Values from experiment

[measured] Fe: cohesive energy = 4.28 eV per atom
[measured] CoCl2: cohesive energy = 3.47 eV per atom